## Fe17Pr2 (R-3m, Th2Zn17 type)
Experimental results
unit cell: a = 8.58 Å, c = 12.47 Å

## MgF2 (P42/mnm, rutile)
Experimental results
unit cell: a = 4.64 Å, c = 3.06 Å

## Sb3Cl9F4O (triclinic cell)
Experimental results
unit cell: a = 9.79 Å, b = 13.24 Å, c = 6.94 Å

## YBO3 (P63/m, hexagonal)
Experimental results
unit cell: a = 3.776 Å, c = 8.806 Å

## ZnSe (cubic)
Experimental results
unit cell: a = 5.671 Å

## NH4Re3Cl10(H2O)4 (P41212)
Experimental results
unit cell: a = 11.576 Å, c = 16.145 Å

## SiO2 (coesite)
Experimental results
unit cell: a = 7.17 Å, b = 12.33 Å, c = 7.17 Å

## Y2.62La0.38Ga0.9Fe4.1O12 (Ia-3d, garnet)
Experimental results
unit cell: a = 12.405 Å

## Ge2Sb2Te5 (trigonal)
Experimental results
unit cell: c = 17.281 Å

## Na3K(WO4)2(H2O)9 (P63/m)
Experimental results
unit cell: a = 9.515 Å, c = 12.231 Å

## ScTe (P63/mmc, NiAs type)
Experimental results
unit cell: a = 4.122 Å, c = 6.735 Å

## GdCu2Si2 (I4/mmm, powder, ThCr2Si2 type, 300 K)
Experimental results
unit cell: a = 3.999 Å, c = 9.954 Å